Laboratory data

By experiment, one obtains for SnO (enthalpy of atomisation at 298.15 K, 298.15 K) a cohesive energy of 837 kJ/mol.
By experiment, one obtains for LaSb a cohesive energy of 913 kJ/mol.
Measurements on Ca(OH)2 (enthalpy of atomisation at 298 K, 298.15 K) yield a cohesive energy of 2100 kJ/mol.
Measurements on Ni (enthalpy of sublimation to gaseous atoms) yield a cohesive energy of 430 kJ/mol.